As measured, FeOOH (akaganeite) is found to have a Néel temperature of 299 K.
As measured, Ru2MnSi (L21) is found to have a Néel temperature of 313 K.
Mn3PdN was studied experimentally, and its Néel temperature equals 283 K.
TbPO4 (I41/amd, zircon type) was studied experimentally, and its Néel temperature equals 2.2 K.